Values from experiment

In the laboratory, InSb (acceptor, for Zn) shows a defect level above the valence band of 0.18 kcal/mol.